Values from experiment

Cu0.5Co0.5Cr2S4 (approximate) | experimental | Curie temperature 235 K
Fe3C | experimental | Curie temperature 475 K
Eu2Si5N8 | experimental | Curie temperature 13 K
Cu2OSeO3 | experimental | Curie temperature 59 K
ThFe3 (R-3m, PuNi3 type) | experimental | Curie temperature 425 K
Gd0.20Er0.80NiAl (upper of several magnetic transitions) | experimental | Curie temperature 21 K
La0.7Sr0.3MnO3 (polycrystal, perovskite) | experimental | Curie temperature 369 K
Gd2Fe14BH2.5 | experimental | Curie temperature 737 K
Ni (bulk) | experimental | Curie temperature 631 K
BaAl6Fe6O19 | experimental | Curie temperature 414 K
UCo5.3 (rhombohedral) | experimental | Curie temperature 360 K
CsMnCr(CN)6 (Prussian blue analogue, cubic) | experimental | Curie temperature 90 K
Y3Co3Ni10B2 (sample with YCo5 and YCo4B impurities) | experimental | Curie temperature 170 K
FeB (orthorhombic) | experimental | Curie temperature 598 K
YCo4B | experimental | Curie temperature 378 K
RbFeF3 | experimental | Curie temperature 87 K
Dy0.8Ho0.2Al2 (in a field of 19 kOe) | experimental | Curie temperature 66 K
Eu0.8Sr0.2S0.5Se0.5 | experimental | Curie temperature 5.9 K
BaFe12O19 (hexagonal) | experimental | Curie temperature 740 K
Ni0.525Cu0.475 | experimental | Curie temperature 72 K
U2Co11 | experimental | Curie temperature 360 K
UCu3Mn2Al7 (polycrystal) | experimental | Curie temperature 320 K
TlNiF3 (P63/mmc, 6H, ferrimagnetic ordering) | experimental | Curie temperature 150 K
(Co0.7Mn0.3)2P (approximate) | experimental | Curie temperature 218 K